Laboratory data

According to lab measurements, Co has a density of 8913 kg/m³.

In the laboratory, Mn shows a density of 7340 kg/m³.

In the laboratory, Pb2Al4(OH)8(CO3)4(H2O)3 (Pmma, dundasite) shows a density of 3550 kg/m³.

According to lab measurements, Mo (100 K) has a density of 10260 kg/m³.

In the laboratory, Al (150 K) shows a density of 2720 kg/m³.

In the laboratory, Cu (typical approximate value) shows a density of 8930 kg/m³.

According to lab measurements, Pt (approximate) has a density of 21420 kg/m³.

In the laboratory, FeCO3 (siderite) shows a density of 3830 kg/m³.